Reported measurements

composition, source, Curie-Weiss temperature [K]
"Co2VAl (L2_1/B2, partial B2 disorder)", experimental, 320
Ni (fit over 500 to 850 C), experimental, 650
"Mn3TeO6 (R-3, Mg3TeO6 type, fit above about 100 K)", experimental, -125
"EuRu4P12 (Im-3, filled skutterudite)", experimental, 21
"CuMg0.5Mn1.5O4 (Fd-3m, spinel)", experimental, 75
(NH4)2CrBr4, experimental, -94
"Li0.6Cr0.6Ni0.8O2 (R-3m, α-NaFeO2 type)", experimental, -266
"CeFe2Al9.9Si0.1 (Cmcm, polycrystal, YbFe2Al10 type, modified Curie-Weiss fit above 100 K)", experimental, -346
"EuS (Fm-3m, rock salt)", experimental, 18
"TbB4 (P4/mbm, along a)", experimental, -18
"UPt3 (high-temperature Curie-Weiss fit, in the basal plane)", experimental, -50
"Mn0.059(Cu0.57Zr0.43)0.941 (amorphous, fit above 20 K with temperature-independent term)", experimental, -8.7